Values from experiment

In the laboratory, Na4Zr2Si3O12 (NaSICON, along a, 298 to 893 K) shows a linear thermal expansion coefficient of 0 10⁻⁶/K.

According to lab measurements, Cr2O3 (R-3c, corundum, along c, 298 to 1343 K) has a linear thermal expansion coefficient of 6.38 10⁻⁶/K.